Laboratory data

Pb (from Voigt-averaged single-crystal constants) | measured | Poisson's ratio 0.387
Al2O3 (ceramic, 99.9% purity) | measured | Poisson's ratio 0.18